Measured properties

| composition | refractive index, measured |
|---|---|
| KH2PO4 (I-42d, at 546.1 nm, tetragonal, along c) | 1.4698 |
| Si (at 1239.8 nm) | 3.52 |
| NaAlAsO4F (at 589 nm, durangite, greatest principal value) | 1.685 |
| GaAs (at 5000 nm, cubic) | 3.27 |
| (ZrO2)0.7833(Yb2O3)0.2167 | 2.16 |
| UO2Cl2(H2O) (at 589 nm, middle principal value) | 1.676 |
| Si3N4 (amorphous, at 206.6 nm) | 2.541 |
| ZnTe (at 10600 nm, cubic (-43m)) | 2.7 |
| Fe2O3 (R-3c, hematite, visible light, approximate average value) | 2.9 |
| Al2Si2O5(OH)4 (at 589 nm, kaolinite, middle principal value) | 1.563 |
| InSb (at 20000 nm) | 3.869 |
| Cr (at 632.8 nm, 298 K) | 3.1399 |